In the laboratory, Fe (Im-3m, α (bcc), self-interstitial, recovery stage I, for Fe) shows an interstitial migration energy of 0.3 eV.

According to lab measurements, BaF2 (GdF3-doped, from mobility times T, for F) has an interstitial migration energy of 0.79 eV.

In the laboratory, AgCl (collinear interstitialcy jump enthalpy, for Ag) shows an interstitial migration energy of 0.018 eV.

According to lab measurements, Si (positively charged interstitial Fe, approximate, debated, for Fe) has an interstitial migration energy of 0.69 eV.

According to lab measurements, BaF2 (noncollinear interstitialcy, for F) has an interstitial migration energy of 0.76 eV.

According to lab measurements, AgCl (Fm-3m, rocksalt, collinear interstitialcy jump, for Ag) has an interstitial migration energy of 0.008 eV.

In the laboratory, Al (for Al) shows an interstitial migration energy of 0.12 eV.

According to lab measurements, W (Im-3m, bcc, self-interstitial, stage I after low-temperature irradiation, for W) has an interstitial migration energy of 0.054 eV.

According to lab measurements, Mo (effective value from loop nucleation below about 100 K, for Mo) has an interstitial migration energy of 0.05 eV.